Measured properties

[measured] SiC (ceramic, sintered, commercial): heat capacity = 28 J/(mol K)
[measured] Na2Si2O5 (298 K): heat capacity = 156.5 J/(mol K)
[measured] PbO (red, 298.15 K): heat capacity = 46.4 J/(mol K)
[measured] Rh (293 to 373 K): heat capacity = 25.4 J/(mol K)
[measured] Pt (approximate value, 294 K): heat capacity = 26.1 J/(mol K)
[measured] Ru (P63/mmc, hcp): heat capacity = 23.28 J/(mol K)
[measured] Th (298 K): heat capacity = 27.32 J/(mol K)
[measured] W (298.15 K): heat capacity = 24.63 J/(mol K)
[measured] SiO2 (amorphous, 298 K): heat capacity = 47.4 J/(mol K)
[measured] Cu (commercial purity, electrolytic tough pitch, 298 K): heat capacity = 24.5 J/(mol K)
[measured] U (mean over the temperature range, 273 to 371 K): heat capacity = 27.9 J/(mol K)
[measured] Sb2Se3 (298.15 K): heat capacity = 124.9 J/(mol K)